Values from experiment

By experiment, one obtains for BaF2 (infrared optical material) a refractive index of 1.5.
Measurements on Na3AlF6 (at 589 nm, cryolite, single value for anisotropic crystal) yield a refractive index of 1.3.